Laboratory data

- Nb (for Nb-Nb): bond length (experimental) 2.9 Å
- Li (Im-3m, bcc, for Li-Li, 298 K): bond length (experimental) 3 Å
- CrB (Cmcm, orthorhombic, CrB type, for B-B): bond length (experimental) 1.7 Å
- KMo5O15(OH)(H2O)2 (P63/m, shortest of distorted MoO6 octahedron, for Mo-O): bond length (experimental) 1.7 Å